[lab-measured] La2CuO4 (I4/mmm, K2NiF4 type, oxygen excess delta, non-superconducting): unit cell = a = 3.79 Å, c = 13.19 Å